{"formula": "MgAl6O10 (Fd-3m, spinel, synthetic)", "source": "measured", "Abbe number": 66}
{"formula": "Al2O3 (sapphire)", "source": "measured", "Abbe number": 72}
{"formula": "SiO2 (amorphous, fused silica, 293 K)", "source": "measured", "Abbe number": 68}
{"formula": "SiO2 (amorphous, fused rock crystal)", "source": "measured", "Abbe number": 68}
{"formula": "BeF2 (amorphous)", "source": "measured", "Abbe number": 107}